Experimental results

By experiment, one obtains for SrThF6 (LaF3 type, prepared from aqueous solution) a unit cell of a = 7.15 Å, c = 7.313 Å.
By experiment, one obtains for HNO3(H2O) a unit cell of a = 6.31 Å, b = 8.69 Å, c = 5.44 Å.
By experiment, one obtains for K2PbCu(NO2)6 (Fm-3, K3Co(NO2)6 type) a unit cell of a = 10.65 Å.
By experiment, one obtains for MgSO4(H2O)4 (leonhardtite (starkeyite)) a unit cell of a = 5.922 Å.
By experiment, one obtains for Ru2MnSb (Fm-3m, L21, 298 K) a unit cell of a = 6.201 Å.
By experiment, one obtains for SiO2 (α-tridymite, orthorhombic, pseudo-hexagonal) a unit cell of a = 9.88 Å, b = 17.1 Å, c = 16.3 Å.
By experiment, one obtains for Ag8SiTe6 (α, cubic, 163 K) a unit cell of a = 23.017 Å.
By experiment, one obtains for Xe (Fm-3m, fcc, solid, below -111.76 C) a unit cell of a = 6.35 Å.
By experiment, one obtains for Co2ZnO4 (Fd-3m, spinel structure) a unit cell of a = 8.11 Å.
Measurements on ClF3 (orthorhombic, form stable below -82.5 C) yield a unit cell of a = 8.825 Å, b = 6.09 Å, c = 4.52 Å.
Measurements on Rb2NaFeF6 (Fm-3m, cubic elpasolite) yield a unit cell of a = 8.465 Å.
Measurements on Co2C (orthorhombic, Co2C type) yield a unit cell of a = 2.891 Å, b = 4.463 Å, c = 4.369 Å.
Measurements on Tc4Si (Im-3m, α-Fe type) yield a unit cell of a = 3.009 Å.
Measurements on LiBr (fcc, 298 K) yield a unit cell of a = 5.501 Å.
By experiment, one obtains for Rb2SnBr6 (Fm-3m, K2PtCl6 type) a unit cell of a = 10.58 Å.
By experiment, one obtains for Te (hexagonal) a unit cell of a = 4.45 Å, c = 5.92 Å.